Task: give the experimental result for HgSe (F-43m, zinc blende, 292 K).
Answer: elastic constant C11 62.2 GPa